Q: What density has been measured for XeF2 (solid, tetragonal)?
A: 4.3 g/cm³.

Q: What density has been measured for Ca5(PO4)3Cl (P63/m, chlorapatite)?
A: 3.185 g/cm³.

Q: What density has been measured for Mg(UO2)2(AsO4)2(H2O)12 (P42/n, novacekite I, X-ray density)?
A: 3.13 g/cm³.

Q: What density has been measured for GeBi2Te4 (trigonal, X-ray density)?
A: 7.512 g/cm³.

Q: What density has been measured for TaC (fcc)?
A: 14.5 g/cm³.

Task: give the experimental result for SiI4.
Answer: density 4.2 g/cm³

Q: What density has been measured for PtCl4(H2O)5 (298 K)?
A: 2.43 g/cm³.

Q: What density has been measured for YB2 (P6/mmm, AlB2 type, calculated from lattice constants)?
A: 5.07 g/cm³.

Task: give the experimental result for CuAsS (lautite).
Answer: density 4.9 g/cm³

Task: give the experimental result for Sr3Se(GeOSe3) (orthorhombic).
Answer: density 4.846 g/cm³

Q: What density has been measured for MgH(PO4)(H2O)7 (phosphorroesslerite)?
A: 1.73 g/cm³.

Q: What density has been measured for Cu2ZnSnS4 (tetragonal)?
A: 4.61 g/cm³.

Task: give the experimental result for BaNi0.5W0.5O3 (perovskite, from unit-cell volume).
Answer: density 7.759 g/cm³

Q: What density has been measured for Al2O3 (ruby, rounded value)?
A: 4 g/cm³.

Q: What density has been measured for SrTiO3 (cubic perovskite)?
A: 5.116 g/cm³.

Q: What density has been measured for BaNdSn2S6 (orthorhombic, calculated from X-ray cell)?
A: 5.036 g/cm³.

Q: What density has been measured for GeS2?
A: 2.942 g/cm³.

Task: give the experimental result for Cu (polycrystal, copper wire, 293 K).
Answer: density 8.89 g/cm³

Task: give the experimental result for ThS (cubic).
Answer: density 9.56 g/cm³

Task: give the experimental result for BaCO3 (Pnma, witherite, given as specific gravity).
Answer: density 4.3 g/cm³

Q: What density has been measured for B2O3 (amorphous)?
A: 1.83 g/cm³.

Task: give the experimental result for Ca(UO2)6(OH)14(H2O)4 (becquerelite).
Answer: density 4.967 g/cm³

Task: give the experimental result for Mo2B5 (hexagonal).
Answer: density 7.45 g/cm³

Q: What density has been measured for K2CrO4 (tarapacaite, calculated from X-ray cell)?
A: 2.735 g/cm³.

Task: give the experimental result for Cu (500 K).
Answer: density 8.844 g/cm³

Q: What density has been measured for Al2SiO5 (Pnnm, andalusite, given as specific gravity)?
A: 3.18 g/cm³.

Q: What density has been measured for Sb (rhombohedral)?
A: 6.67 g/cm³.

Q: What density has been measured for CoSbS (P213, ullmannite type, high-pressure modification, 298 K)?
A: 7.08 g/cm³.

Q: What density has been measured for B4Si (hexagonal)?
A: 2.46 g/cm³.

Task: give the experimental result for CaLa2S4 (I-43d).
Answer: density 4.524 g/cm³

Task: give the experimental result for Ni0.4Cu0.6Fe2O4 (Fd-3m, powder, cubic spinel).
Answer: density 5.48 g/cm³

Task: give the experimental result for CoF2(H2O)4 (298 K).
Answer: density 2.22 g/cm³